| Material | Band gap (eV) |
|---|---|
| HoMo6Se8 | 0 |
| dimolybdenum nitride | 0 |